Laboratory data

Q: What vacancy migration energy has been measured for KI (for I)?
A: 1.5 eV.

Task: give the experimental result for KCl (anion vacancy, migration enthalpy, for Cl).
Answer: vacancy migration energy 0.9 eV

Task: give the experimental result for Si (single vacancy, p-type).
Answer: vacancy migration energy 0.33 eV

Q: What vacancy migration energy has been measured for W (Im-3m, bcc, deduced from annealing stage III after irradiation)?
A: 1.71 eV.

Task: give the experimental result for GaAs (deduced from nonstoichiometric AlAs/GaAs quantum wells, for Ga).
Answer: vacancy migration energy 1.8 eV

Q: What vacancy migration energy has been measured for Si (doubly positive vacancy, cryogenic temperatures, for Si)?
A: 0.32 eV.

Q: What vacancy migration energy has been measured for NaCl (enthalpy at elevated temperatures, for Na)?
A: 0.65 eV.

Task: give the experimental result for KCl (analysis without long-range Coulomb interactions, for Cl).
Answer: vacancy migration energy 0.82 eV

Task: give the experimental result for Th (Fm-3m, fcc).
Answer: vacancy migration energy 2.04 eV

Task: give the experimental result for TiC0.62 (fast-neutron irradiated, annealing stage around 600 C, for C).
Answer: vacancy migration energy 4.6 eV

Q: What vacancy migration energy has been measured for Si (n-type, for Si)?
A: 0.18 eV.

Task: give the experimental result for KN3 (for K, along c).
Answer: vacancy migration energy 0.6 eV

Q: What vacancy migration energy has been measured for Au (fcc)?
A: 0.85 eV.

Task: give the experimental result for KI (anion vacancy, migration enthalpy, for I).
Answer: vacancy migration energy 1.29 eV

Q: What vacancy migration energy has been measured for Au (Fm-3m, fcc)?
A: 0.71 eV.

Task: give the experimental result for C (Fd-3m, diamond).
Answer: vacancy migration energy 2.4 eV